Laboratory data

| composition | density [g/cm³], experimental |
|---|---|
| CaAl2Si2O8 (anorthite, typical average for mineral) | 2.74 |
| MgSiO3 (Pbca, enstatite, 298 K) | 3.194 |
| NpH2 (Fm-3m, fluorite) | 10.41 |
| CsAl(SO4)2(H2O)12 (Pa-3, cubic) | 1.945 |
| As (gray (metallic)) | 5.73 |
| BeBr2 (298 K) | 3.465 |
| Pb(ClO3)2(H2O) (monoclinic) | 4.037 |
| La (hexagonal close-packed, given as specific gravity, 298 K) | 6.19 |
| MgSiO3 (enstatite, colourless natural crystal) | 3.25 |
| KFe3(SO4)2(OH)6 (jarosite) | 3.09 |
| ZrN | 7.1 |
| Ca(H2PO4)2 (anhydrous) | 2.546 |
| Ta2C (P-3m1, hexagonal) | 14.9 |
| PrBr3 (hexagonal, 298 K) | 5.28 |
| C (graphite β, rhombohedral) | 2.266 |
| Sb2O3 (amorphous) | 5.11 |
| NiAl (polycrystal, 99.5% dense, field-sintered) | 5.88 |
| CaAl2(PO4)2(OH)2(H2O) (gatumbaite, monoclinic) | 2.92 |
| Fe(SO4)(OH)(H2O)5 (R-3, fibroferrite, X-ray density) | 1.996 |
| NH4NO3 (solid, 298 K) | 1.7 |
| KZnBr3(H2O)2 (P212121, β, X-ray density) | 3.054 |
| KH2PO4 | 2.31 |
| Al6(PO4)2(PO3OH)2(OH)8(H2O)4 (planerite, triclinic, calculated from X-ray cell) | 2.71 |
| Ca3Fe2(SiO4)3 (garnet (andradite)) | 3.85 |
| Pt (approximate, rounded value) | 21.4 |
| Sm6CoGe2S14 (hexagonal, X-ray density from lattice parameters) | 5.213 |
| CdCr2Se4 (Fd-3m, spinel, 298 K) | 5.675 |
| NaSr3Al3F16 (jarlite) | 3.93 |
| Al6Si2O13 (mullite, whisker) | 3.16 |
| Na4SnS4 (tetragonal, directly measured) | 2.64 |
| Dy (α, hexagonal, 298 K) | 8.56 |
| Lu (rounded to integer) | 10 |